Measured properties

## W (average specific gravity)
Measured results
density: 19.22 g/cm³